Table 8. Band gap of some solids
Material	E_g (eV)
BaCuSF	3.2
BaSn(PO4)2	3.65